Au (10 K) | measured | linear thermal expansion coefficient 0.2 10⁻⁶/K
SiO2 (amorphous, Corning 7940 fused silica, 299.15 K) | measured | linear thermal expansion coefficient 0.47 10⁻⁶/K
Si3N4 (773 K) | measured | linear thermal expansion coefficient 2.1 10⁻⁶/K
Ca2Al2FeSi3O12(OH) (epidote, along b, 298 K) | measured | linear thermal expansion coefficient 8.6 10⁻⁶/K
Y3Al5O12 (Ia-3d, garnet, 1273 K) | measured | linear thermal expansion coefficient 9.1 10⁻⁶/K
Mg2SiO4 (forsterite, approximate mean, forsterite in refractory brick, 293 to 1773 K) | measured | linear thermal expansion coefficient 11 10⁻⁶/K
Bi0.5Sr0.5FeO3 | measured | linear thermal expansion coefficient 12 10⁻⁶/K
Pt (mean from room temperature to between 100 and 390 C) | measured | linear thermal expansion coefficient 8.8 10⁻⁶/K
HgBr (along c, 300 K) | measured | linear thermal expansion coefficient 3.7 10⁻⁶/K
BaSO4 (barite, along b, 298 K) | measured | linear thermal expansion coefficient 24 10⁻⁶/K
Ni (313 K) | measured | linear thermal expansion coefficient 13 10⁻⁶/K
UO2 (ceramic, 293 to 1273 K) | measured | linear thermal expansion coefficient 10 10⁻⁶/K
La0.9Sr0.1Cr0.9Mg0.05V0.05O3 (ceramic) | measured | linear thermal expansion coefficient 9.6 10⁻⁶/K
NbB2 | measured | linear thermal expansion coefficient 9 10⁻⁶/K
ZrN | measured | linear thermal expansion coefficient 7.9 10⁻⁶/K
SiC | measured | linear thermal expansion coefficient 2.2 10⁻⁶/K
ThO2 (2273 K) | measured | linear thermal expansion coefficient 13 10⁻⁶/K
TiB2 (293 to 2753 K) | measured | linear thermal expansion coefficient 8.6 10⁻⁶/K
SmBaCo2O5 (ceramic, in air, oxygen content 5+delta, 373 to 1073 K) | measured | linear thermal expansion coefficient 22 10⁻⁶/K
GaN (P63mc, wurtzite, approximate, along a, 300 K) | measured | linear thermal expansion coefficient 4.5 10⁻⁶/K
Fe (polycrystal, ingot iron, 99.9+% Fe, 273 to 373 K) | measured | linear thermal expansion coefficient 12 10⁻⁶/K
C (P63/mmc, graphite, in the basal plane, 873 to 1073 K) | measured | linear thermal expansion coefficient 0.9 10⁻⁶/K
Ca (100 K) | measured | linear thermal expansion coefficient 18 10⁻⁶/K
Cd (along c) | measured | linear thermal expansion coefficient 52 10⁻⁶/K